Values from experiment

By experiment, one obtains for GaAs (with Ga0.51In0.49P, GaAs's edge is higher, 298 K) a size of the valence band offset of 388 meV.

Measurements on InP (film, with Ga0.47In0.53As, Ga0.47In0.53As's edge is higher) yield a size of the valence band offset of 350 meV.

By experiment, one obtains for HgTe (film, with CdTe, 300 K) a size of the valence band offset of 480 meV.

Measurements on Zn0.8Cd0.2Se (with ZnS0.08Se0.92) yield a size of the valence band offset of 81 meV.

By experiment, one obtains for Cd0.88Zn0.12Te (with MgTe) a size of the valence band offset of 430 meV.